Values from experiment

Experiment gives ZnSiAs2 (I-42d, at 2000 nm, along c) a refractive index of 3.2692.

Experiments find that ZnCl2 (at 589 nm, hexagonal crystals, in the basal plane) has a refractive index of 1.681.

Experiment gives TiO2 (Pbca, at 600 nm, brookite, along a or b) a refractive index of 2.57.

Experiment gives Pt (at 1500 nm) a refractive index of 4.2.

Experiments find that SnO2 (at 589 nm, cassiterite, tetragonal) has a refractive index of 1.996.

Experiments find that Ca2P2O7 (P41, at 589 nm, β, along c) has a refractive index of 1.639.

Experiment gives Ca2Mn(AsO4)2(H2O)2 (at 589 nm, brandtite, greatest principal value) a refractive index of 1.724.

Experiments find that TiO2 (at 589 nm, brookite, greatest principal value) has a refractive index of 2.74.

Experiments find that KH2AsO4 (at 546.1 nm, in the basal plane, 298 K) has a refractive index of 1.57.

Experiment gives Cu (film, at 1690 nm, evaporated copper) a refractive index of 0.58.

Experiment gives PbF2 (at 632.8 nm) a refractive index of 1.761.

Experiment gives LiAlPO4F (at 589 nm, amblygonite, least principal value) a refractive index of 1.579.

Experiment gives CaMgAsO4F (Cc, at 589 nm, tilasite, greatest principal value) a refractive index of 1.675.

Experiment gives MgO (polycrystal, nominal value for infrared window) a refractive index of 1.65.

Experiments find that Na4TiNb2Si4O17(Na3PO4)2 (at 589 nm, vuonnemite, least principal value) has a refractive index of 1.639.

Experiment gives CuSO4(H2O)5 (at 589 nm, chalcanthite) a refractive index of 1.54.

Experiment gives NaIO3 (Pnma, at 589 nm, orthorhombic, greatest principal value) a refractive index of 1.74.

Experiments find that Be3Al2(SiO3)6 (at 589 nm, beryl (emerald), in the basal plane) has a refractive index of 1.583.

Experiment gives In2O3 (at photon energy near the band gap, 298 K) a refractive index of 2.05.

Experiments find that Zn2Cu(AsO4)2 (at 589 nm, stranskiite, middle principal value) has a refractive index of 1.842.

Experiments find that PbO (litharge, average index) has a refractive index of 2.61.

Experiment gives Ca6Si6O17(OH)2 (P2/c, at 589 nm, xonotlite, greatest principal value) a refractive index of 1.594.

Experiment gives Ca2Mg5Si8O22(OH)2 (C2/m, at 589 nm, tremolite, least principal value) a refractive index of 1.6065.

Experiment gives Fe3(PO4)2(H2O)8 (at 589 nm, vivianite, single value) a refractive index of 1.6.

Experiments find that CaZrSi2O7 (at 589 nm, least principal value) has a refractive index of 1.72.

Experiments find that MnFe4(PO4)3(OH)5 (at 589 nm, frondelite) has a refractive index of 1.88.

Experiments find that ZnS (film, average over 0.4-15 um) has a refractive index of 2.15.

Experiments find that Mn2AsO4(OH) (at 589 nm, sarkinite, middle principal value) has a refractive index of 1.807.

Experiments find that Ca3Al2(SiO4)3 (at 671 nm, grossular, natural mineral) has a refractive index of 1.7394.

Experiments find that LiNbO3 (at 633 nm, interpolated in wavelength from measured data, in the basal plane, 298 K) has a refractive index of 2.287.

Experiment gives CaMoO4 a refractive index of 1.97.

Experiments find that SiC (average index, visible light) has a refractive index of 2.68.